Laboratory data

When Co0.772Ti0.228 (polycrystal, Co3Ti, for Co, 1074 to 1323 K) is measured, the activation energy of diffusion is 188 kJ/mol.

When Cu0.508Ni0.282Zn0.21 (polycrystal, for Zn) is measured, the activation energy of diffusion is 209 kJ/mol.